composition	refractive index (measured)
ZnS (F-43m, at 600 nm, zincblende, 298 K)	2.364
NH4HF2 (Pmna, at 589 nm, orthorhombic F5_8, least principal value)	1.368
InSb (at 18000 nm)	3.86
Na2S2O6(H2O)2 (at 589 nm, greatest principal value)	1.5185
Li2BeSiO4 (at 589 nm, middle principal value)	1.628
Pt (film, at 398.2 nm, electrolytically deposited)	1.74
H2O (ice, microwave, centimetre wavelengths, density 0.92 g/cm3)	1.78
NiAs (P63/mmc, nickeline, red light, in the basal plane)	1.05
Cs2Mn(SO4)2(H2O)6 (P21/c, at 434 nm, Tutton salt, greatest principal value, 298 K)	1.5129
Na4K3Mg(CrO4)B24O39(OH)(H2O)12 (P-31c, at 589 nm, iquiqueite, in the basal plane)	1.502
MgAl2O4 (Fd-3m, at 589.3 nm, spinel)	1.718
KTa0.65Nb0.35O3 (at 632.8 nm)	2.29